## Ag (fcc, 293 K)
Measured results
Young's modulus: 80 GPa

## Tl (298 K)
Measured results
Young's modulus: 8 GPa